Values from experiment

Experiments find that Ca0.75Sr0.25C2O4(H2O) (powder, whewellite) has a monoclinic angle β of 109.39 °. Experiments find that Gd2Cl3N0.8 (β, N-deficient, N content approximate) has a monoclinic angle β of 117.79 °. Experiments find that Cs4(UO2)7(WO5)3O3 (monoclinic) has a monoclinic angle β of 116.47 °. Experiments find that NH4Ga(BP2O8(OH)) (monoclinic) has a monoclinic angle β of 102.65 °. Experiment gives KYbSiS4 (monoclinic) a monoclinic angle β of 108.09 °. Experiments find that Fe20C9 (monoclinic, Pd5B2 type) has a monoclinic angle β of 97.74 °. Experiment gives ReO(OTeF5)5 a monoclinic angle β of 107.5 °. Experiment gives KFe1.5Mg1.5AlSi3O10(OH)2 (powder, biotite) a monoclinic angle β of 99.91 °. Experiments find that MnTm4S7 (monoclinic, Y5S7 type) has a monoclinic angle β of 105.4 °. Experiment gives Cu2SiS3 (monoclinic) a monoclinic angle β of 107.32 °. Experiments find that PbSO3 (scotlandite, monoclinic, alternative cell setting) has a monoclinic angle β of 114 °. Experiments find that Tl2H2P2O7 has a monoclinic angle β of 120.09 °. Experiment gives Yb3Ni19B10 (298 K) a monoclinic angle β of 91.23 °. Experiments find that Sr3Ga2As4 (200 K) has a monoclinic angle β of 90.275 °. Experiments find that Pb3As4S9 (baumhauerite, monoclinic, cell with doubled a) has a monoclinic angle β of 97.5 °. Experiments find that K2P2O5F2 has a monoclinic angle β of 90.91 °.